Values from experiment

C (diamond, type IIa, 200 K) | measured | thermal conductivity 40.3 W/(cm K)
Al2O3 (ceramic, 99.5% alumina ceramic, 298 K) | measured | thermal conductivity 0.37 W/(cm K)